Reported measurements

compound & method & core-level binding energy [eV] \\
\hline
Cu (3p1/2, relative to Fermi level, for Cu) & experiment & 77.3 \\
Cr2O3 (film, line not stated; fitted component of passive film on Cr-Mo steel, for Cr) & experiment & 576.8 \\
NiO (2p1/2, Ni3+ component, slightly Ni-deficient NiO, for Ni) & experiment & 873.3 \\
U (5p1/2, for U) & experiment & 258.4 \\
Gd (4s, multiplet split, for Gd) & experiment & 378.6 \\
Si (amorphous, film, 2p3/2, relative to vacuum level, sputtered in situ, unhydrogenated, for Si) & experiment & 104.01 \\
Ge (2s, for Ge) & experiment & 1413 \\
K2SiO3 (amorphous, O 1s, non-bridging oxygen, glass, for O) & experiment & 529.71 \\
Si (2p, p-type substrate under HfO2/SiO2 stack without Al2O3, band bending not corrected, for Si) & experiment & 99.2 \\
Co (3p, average of unresolved doublet, for Co) & experiment & 60 \\
SiO2 (O 1s, for O) & experiment & 532.8 \\
Na2Te (3d5/2, for Te) & experiment & 572.4 \\
Se (M3 (3p3/2), for Se) & experiment & 162 \\
Cd (3d3/2, for Cd) & experiment & 411 \\
K2Cr2O7 (2p, for K) & experiment & 293 \\
Gd2O3 (4p1/2, for Gd) & experiment & 289 \\
ZnO (Zn 2p3/2, approximate, for Zn) & experiment & 1021.7 \\
I (3p3/2, from valence band top, for I) & experiment & 875 \\
YbF3 (4f, ionization energy from vacuum level, higher-energy peak, for Yb) & experiment & 20.5 \\
Ir (4f7/2, relative to Fermi level, for Ir) & experiment & 60.45 \\
CeO2 (O 1s, lattice oxygen, O2-adsorbed sample, for O) & experiment & 529.1 \\
V (3p, for V) & experiment & 38 \\
Ag0.75Au0.25 (3p1/2, for Ag) & experiment & 603.7 \\
Tl (4d3/2, for Tl) & experiment & 405.6 \\
MoS2 (3d5/2, Mo surrounded by 6 Mo atoms, for Mo) & experiment & 229.6 \\
Si (2p1/2, relative to Fermi level, for Si) & experiment & 99.8 \\
CuSO4(H2O)5 (2p3/2, for Cu) & experiment & 934.5 \\
AlF3 (powder, κ, Al 2p, main species, referenced to Au 4f7/2 at 84 eV, for Al) & experiment & 78.3 \\
YBa2Cu3O7 (orthorhombic, 3d5/2, for Ba) & experiment & 777.6 \\
Na2SnO3 (Sn 3d5/2, for Sn) & experiment & 487.2 \\
MnO2 (2p3/2, for Mn) & experiment & 642.4 \\
Sm (4d, doublet not resolved, for Sm) & experiment & 129 \\